Measured properties

BaZnO2 (P3121, hexagonal, distorted low-quartz type) | experimental | unit cell c = 6.734 Å
Nd0.4Y0.6MnO3 (powder, orthorhombic perovskite, Pbnm, 1.4 wt% hexagonal phase present, 300 K) | experimental | unit cell a = 5.327 Å, b = 5.861 Å, c = 7.437 Å
NaMnAs (P4/nmm, powder) | experimental | unit cell a = 4.206 Å, c = 7.077 Å
PdMnSb (F-43m, C1_b half-Heusler, 298 K) | experimental | unit cell a = 6.246 Å
ZrMo2O7(OH)2(H2O)2 (I41cd) | experimental | unit cell a = 11.45 Å, c = 12.49 Å
NH4I (Fm-3m, NaCl type (B1), above 255 K) | experimental | unit cell a = 7.24 Å
SnSe2 (hexagonal) | experimental | unit cell a = 3.81 Å, c = 6.14 Å
Cu2ZnSnS4 (powder) | experimental | unit cell a = 5.411 Å, c = 10.831 Å
BaLa2Se4 (I-43d, Th3P4 type) | experimental | unit cell a = 9.258 Å
ZrB (cubic f.c.) | experimental | unit cell a = 4.65 Å
Co3(AsO4)2(H2O)8 (erythrite) | experimental | unit cell a = 10.118 Å, b = 13.433 Å, c = 4.762 Å
AlSb (cubic) | experimental | unit cell a = 6.142 Å
Li2Se (Fm-3m, anti-fluorite, 298 K) | experimental | unit cell a = 6.02 Å
Mg(BH4)2 (P61, powder) | experimental | unit cell a = 10.318 Å, c = 36.998 Å
NdFe10.5V1.5N (I4/mmm, ThMn12 type) | experimental | unit cell a = 8.62 Å, c = 4.81 Å
Ca(Cd0.5Re0.5)O3 (orthorhombic) | experimental | unit cell a = 5.64 Å, b = 7.99 Å, c = 5.77 Å
Tb2Ge2O7 (P41212, powder, Er2Ge2O7 type) | experimental | unit cell a = 6.856 Å, c = 12.47 Å
ZrFe2 (Fd-3m, MgCu2 type) | experimental | unit cell a = 7.056 Å
Y3AlFe4O12 (Ia-3d, powder, garnet) | experimental | unit cell a = 12.27 Å
K2CoC60 (powder, fcc, nominal composition, from Co2+ chloride) | experimental | unit cell a = 14.264 Å
FeP (MnP type (B31), Pbnm setting) | experimental | unit cell a = 5.793 Å, b = 5.187 Å, c = 3.093 Å
MnP4 (triclinic 6-layer (6L), 298 K) | experimental | unit cell a = 16.347 Å, b = 5.847 Å, c = 5.108 Å
LuFeO3 (orthorhombic) | experimental | unit cell a = 5.213 Å, b = 5.547 Å, c = 7.565 Å
Zr4Co2O (Fd-3m, eta (filled Ti2Ni type)) | experimental | unit cell a = 12.18 Å